Measured properties

- CoP (Pnma, MnP type, from red phosphorus): formation enthalpy (experimental) -125.5 kJ/mol
- Al(NO3)3(H2O)9 (298 K): formation enthalpy (experimental) -3756 kJ/mol
- CoCl2 (CdCl2 type): formation enthalpy (experimental) -313 kJ/mol
- Fe2O3 (R-3c, hematite, 298 K): formation enthalpy (experimental) -826 kJ/mol
- PCl5 (phosphorus reference state is red, 298 K): formation enthalpy (experimental) -400 kJ/mol
- CsO2 (298 K): formation enthalpy (experimental) -286.2 kJ/mol
- TaCl4 (monoclinic, 298 K): formation enthalpy (experimental) -705 kJ/mol
- NaAl3Si3O10(OH)2 (paragonite, Al/Si ordered, 298.15 K): formation enthalpy (experimental) -5949.3 kJ/mol
- NaCN (298 K): formation enthalpy (experimental) -89.76 kJ/mol
- Re2Te5 (298 K): formation enthalpy (experimental) -122.6 kJ/mol
- NaH2PO4(H2O)2 (298 K): formation enthalpy (experimental) -2128.4 kJ/mol
- ZrC (cubic): formation enthalpy (experimental) -197 kJ/mol
- Ca3N2 (cubic, 298 K): formation enthalpy (experimental) -439.3 kJ/mol
- TiBr4 (SnBr4 type): formation enthalpy (experimental) -618 kJ/mol
- SrSiO3 (C2, monoclinic, 298 K): formation enthalpy (experimental) -1634 kJ/mol
- Fe(NH4)2(SO4)2(H2O)6 (monoclinic): formation enthalpy (experimental) -3922 kJ/mol